{"formula": "Y (Im-3m, bcc, high-temperature phase, above 1460 C)", "source": "experimental", "unit cell": "a = 4.11 Å"}
{"formula": "Sr(OH)2 (orthorhombic)", "source": "experimental", "unit cell": "a = 6.12 Å, b = 9.892 Å, c = 3.919 Å"}